Values from experiment

PbF2 (Fm-3m, β) by measurement -> density 7.8 g/cm³
HgTe (4 K) by measurement -> density 8.1 g/cm³
Mg3Al2Si3O12 (Ia-3d, garnet, 298 K) by measurement -> density 3.6 g/cm³
BaNa0.25Ta0.75O3 (perovskite, X-ray density) by measurement -> density 7.7 g/cm³